| formula | linear thermal expansion coefficient [10⁻⁶/K], experimental |
|---|---|
| CdTe (873 K) | 5.9 |